Reported measurements

Experiment gives Cu0.9Pd0.1 (3p, 1/2 and 3/2 unresolved, for Cu) a core-level binding energy of 74.5 eV.
Experiments find that CaO (2p3/2, oxide grown on metal, for Ca) has a core-level binding energy of 346.1 eV.
Experiments find that Cs (3d5/2, for Cs) has a core-level binding energy of 726.3 eV.
Experiments find that GaAs (3d, cleaved surface, for Ga) has a core-level binding energy of 19.2 eV.
Experiments find that BN (B 1s, C 1s = 284.6 eV, in Ti+BN heated at 1400 °C, for B) has a core-level binding energy of 190.38 eV.
Experiment gives Th (4f5/2, for Th) a core-level binding energy of 344 eV.
Experiment gives ZrVCrH4.4 (2p, relative to Fermi level, for Cr) a core-level binding energy of 574.3 eV.
Experiment gives SiO2 (quartz, 1s, for O) a core-level binding energy of 532.6 eV.
Experiments find that Li2Si2O5 (polycrystal, Li 1s, higher-energy of two components, glass ceramic crystallized at 1 atm, for Li) has a core-level binding energy of 55.6 eV.
Experiment gives Au40Pd60 (3d5/2, for Pd) a core-level binding energy of 334.5 eV.
Experiments find that AsI3 (2p3/2, for As) has a core-level binding energy of 1325.6 eV.
Experiment gives GaSe (Se 4s, for Se) a core-level binding energy of 12.8 eV.
Experiments find that Bi (4d5/2, for Bi) has a core-level binding energy of 440.1 eV.
Experiment gives La0.90Sr0.10CrO3 (3d5/2, C 1s at 284.8 eV, for La) a core-level binding energy of 834.4 eV.
Experiments find that BiVO4 (film, 2p1/2, mixed monoclinic and tetragonal film, for V) has a core-level binding energy of 523.4 eV.
Experiments find that FeSO4 (2p, in transfer film on steel, for Fe) has a core-level binding energy of 712.1 eV.
Experiment gives LiF (F 1s, component of SEI layer on Si anode, for F) a core-level binding energy of 684.7 eV.
Experiment gives CaSb2O6 (P-31m, powder, hexagonal, P-31m, 1s, doped with 2 mol% Mn4+, for O) a core-level binding energy of 531.89 eV.
Experiment gives Os (N7, for Os) a core-level binding energy of 50 eV.
Experiment gives Na2SeO3 (3p3/2, for Se) a core-level binding energy of 164.1 eV.
Experiments find that Li (1s, relative to Fermi level, for Li) has a core-level binding energy of 54.7 eV.
Experiments find that Cu2O (powder, Cu 2p1/2, for Cu) has a core-level binding energy of 952.5 eV.
Experiments find that LiNbO3 (R3c, 1s, Ti-diffused surface after Ar+ etching, C1s = 284.58 eV, for O) has a core-level binding energy of 530.48 eV.
Experiment gives Ta2O5 (amorphous, film, 4f7/2, magnetron sputtered, C 1s at 285.0 eV, for Ta) a core-level binding energy of 26.5 eV.